Measured properties

Researchers measured Si (Fd-3m, diamond, 850 K) and found that its linear thermal expansion coefficient is 4.2 10⁻⁶/K.
Researchers measured Al2O3 (α, along c, 298 K) and found that its linear thermal expansion coefficient is 6.7 10⁻⁶/K.